Take the band gap of KY(WO4)2 to be 4.3 eV. YFe2SiC has a band gap of 0 eV. It is a metal.